Laboratory data

Researchers measured Si and found that its linear thermal expansion coefficient is 3.05 10⁻⁶/K.
Researchers measured SiC (nominal average) and found that its linear thermal expansion coefficient is 4.5 10⁻⁶/K.
Researchers measured Si3N4 (reinforcement particles) and found that its linear thermal expansion coefficient is 1.5 10⁻⁶/K.
When Ho (in the basal plane, 950 K) is measured, the linear thermal expansion coefficient is 7 10⁻⁶/K.
Researchers measured PbTiO3 (tetragonal perovskite, along c) and found that its linear thermal expansion coefficient is -54.2 10⁻⁶/K.
When Pu (γ, along a, 483 to 583 K) is measured, the linear thermal expansion coefficient is -19.7 10⁻⁶/K.
When Al2O3 (sapphire, 303 to 773 K) is measured, the linear thermal expansion coefficient is 6.8 10⁻⁶/K.
When Al0.2Ga0.8PO4 (powder, low-cristobalite, along c) is measured, the linear thermal expansion coefficient is 25.9 10⁻⁶/K.
Researchers measured MgSiO3 (R-3, ilmenite, along c, 298 to 876 K) and found that its linear thermal expansion coefficient is 10 10⁻⁶/K.
When SiO2 (quartz, trigonal, along c) is measured, the linear thermal expansion coefficient is 9 10⁻⁶/K.
Researchers measured Pd (273 to 523 K) and found that its linear thermal expansion coefficient is 12.1 10⁻⁶/K.
When Al2O3 (ceramic, substrate ceramic) is measured, the linear thermal expansion coefficient is 6 10⁻⁶/K.
Researchers measured ZrB2 (approximate) and found that its linear thermal expansion coefficient is 7 10⁻⁶/K.
Researchers measured Pd (100 K) and found that its linear thermal expansion coefficient is 8 10⁻⁶/K.
When ZnSe (negative minimum of expansion, 32 K) is measured, the linear thermal expansion coefficient is -0.69 10⁻⁶/K.
When V (280 K) is measured, the linear thermal expansion coefficient is 7.75 10⁻⁶/K.
Researchers measured MgO (periclase, 1600 K) and found that its linear thermal expansion coefficient is 16.5 10⁻⁶/K.
Researchers measured Ni (600 K) and found that its linear thermal expansion coefficient is 17.2 10⁻⁶/K.
When CaMgB2O5 (kurchatovite) is measured, the linear thermal expansion coefficient is 10.4 10⁻⁶/K.
Researchers measured Cu0.902Zn0.098 (α (fcc), 90-10 brass by weight, 293 to 473 K) and found that its linear thermal expansion coefficient is 18 10⁻⁶/K.
Researchers measured Al2TiO5 and found that its linear thermal expansion coefficient is 1 10⁻⁶/K.
When SiO2 (amorphous, fused quartz, 289 to 773 K) is measured, the linear thermal expansion coefficient is 0.57 10⁻⁶/K.
When KGd(WO4)2 (Yb-doped, along optical indicatrix axis, along Np) is measured, the linear thermal expansion coefficient is 2.4 10⁻⁶/K.
When HfO2 (monoclinic, along b, 301 to 1371 K) is measured, the linear thermal expansion coefficient is 2.1 10⁻⁶/K.